Values from experiment

compound & method & bond length [Å] \\
\hline
BaCrO3 (P63/mmc, 14H, Cr(3)-O(1), for Cr-O) & experiment & 1.9 \\
MnF3 (monoclinic, shortest of three Mn-F pairs, Jahn-Teller distorted octahedron, for Mn-F) & experiment & 1.8 \\
Be4TeO7 (F-43m, powder, cubic, for Te-O) & experiment & 1.9 \\
Co81.5B18.5 (amorphous, for Co-Co, 298 K) & experiment & 2.5 \\
P (Hittorf's (violet), monoclinic, approximate, typical of several similar bonds, for P-P) & experiment & 2.2 \\
Nd0.5Ca0.1Sr0.4MnO3 (Imma, powder, orthorhombic perovskite, for Mn-O, 298 K) & experiment & 1.9 \\
Zr3Al (Pm-3m, L1_2, for Zr-Zr) & experiment & 3.1 \\
RbN3 (I4/mcm, within azide group, for N-N) & experiment & 1.2 \\
TlBa2CuO5 (P4/mmm, primitive tetragonal 1-Tl(n=1), in-plane Cu-O, for Cu-O) & experiment & 1.9 \\
Zr (extrapolated to 0 K, for Zr-Zr, 0 K) & experiment & 3.2 \\
Fe2P2O7 (P1, to bridging oxygen of diphosphate, for P-O, 298 K) & experiment & 1.6 \\
AuF3 (bridging Au-F, for Au-F) & experiment & 2 \\
Rh2O3 (Pbcn, II, orthorhombic Pbna, shortest of six Rh-O distances, for Rh-O, 298 K) & experiment & 2 \\
NiAs2 (Pnnm, marcasite, for As-As) & experiment & 2.5 \\
LuPO4 (I41/amd, zircon, shorter of two rare-earth-oxygen distances, for Lu-O) & experiment & 2.3 \\
MnBr2(H2O)4 (P21/c, cis, monoclinic, shorter of two Mn-Br distances, for Mn-Br) & experiment & 2.8 \\
KCuF3 (I4/mcm, tetragonal distorted perovskite, medium bond of Jahn-Teller distorted octahedron, for Cu-F) & experiment & 2 \\
Cu0.951Zn0.049 (Fm-3m, fcc, average over the disordered alloy) & experiment & 2.6 \\
Ni3S2 (R32, powder, low-temperature modification (heazlewoodite), longer pair of the distorted NiS4 tetrahedron, for Ni-S) & experiment & 2.3 \\
LaOI (P4/nmm, PbFCl type, for La-O) & experiment & 2.4 \\
RbC24 (for C-C) & experiment & 1.4 \\
Si (Fd-3m, diamond structure, normal conditions, from measured lattice constant, for Si-Si) & experiment & 2.4 \\
CrF2 (monoclinic distorted rutile type, two shortest bonds of distorted octahedron, for Cr-F) & experiment & 2 \\
GdPd2Si2 (I4/mmm, ThCr2Si2 type, for Gd-Si) & experiment & 3.2 \\